Laboratory data

[experimental] MgB2 (P6/mmm, isotopically pure boron-10, 2% onset criterion): superconducting temperature = 40 K
[experimental] EuBa2Cu3O7 (oxygen content 7-x): superconducting temperature = 96 K
[experimental] KHo2Fe4As4O2 (I4/mmm, 12442): superconducting temperature = 36 K
[experimental] Re0.83Ti0.17 (I-43m, A12): superconducting temperature = 5.1 K
[experimental] Nb3Sb (residual resistivity ratio 44): superconducting temperature = 0.2 K
[experimental] (Nb0.1Mo0.3W0.3Re0.2Ru0.1)5Si3 (I4/mcm, W5Si3 type): superconducting temperature = 3.3 K
[experimental] YPd2Pb (Fm-3m, BiF3 type): superconducting temperature = 4 K
[experimental] VNbMoAl0.5Ga0.5 (Pm-3n, A15): superconducting temperature = 6.1 K
[experimental] PdSi (Pnma, MnP type, oP8): superconducting temperature = 0.9 K
[experimental] B2LaRh3 (CaCu5 type): superconducting temperature = 2.8 K
[experimental] LaPd2Sb2 (P4/nmm, CaBe2Ge2 type): superconducting temperature = 1.4 K
[experimental] Co4Sc5Si10 (tP38 (Co4Sc5Si10 type)): superconducting temperature = 5 K
[experimental] DyBa2Cu3O6.8 (ceramic, midpoint of resistive transition): superconducting temperature = 94 K
[experimental] TlBa2CaCu2O7 (film, approximate, ex situ annealed film): superconducting temperature = 90 K
[experimental] NbN0.7C0.3 (Fm-3m, NaCl type (B1)): superconducting temperature = 17 K
[experimental] MgCNi3: superconducting temperature = 8 K